Experimental results

- Tb: resistivity (lab-measured) 119 μΩ cm
- Bi (metallic): resistivity (lab-measured) 130 μΩ cm
- Pb0.357In0.643 (50 wt% In alloy, 300 K): resistivity (lab-measured) 28 μΩ cm
- Fe0.65Ni0.35 (Fm-3m, fcc, 298 K): resistivity (lab-measured) 75 μΩ cm
- Ti1.02N0.98 (film, sputtered 0.1 um film, Ti-rich): resistivity (lab-measured) 75 μΩ cm
- Os (electrical conductivity, 293 K): resistivity (lab-measured) 9.5 μΩ cm
- W (1273 K): resistivity (lab-measured) 33 μΩ cm
- Ca: resistivity (lab-measured) 3.1 μΩ cm
- W (1273 K): resistivity (lab-measured) 32 μΩ cm
- SrRuO3 (Pnma, GdFeO3-type orthorhombic perovskite, approximate, 300 K): resistivity (lab-measured) 200 μΩ cm
- NbC (298 K): resistivity (lab-measured) 48 μΩ cm
- Fe0.412Ni0.588 (400 K): resistivity (lab-measured) 34 μΩ cm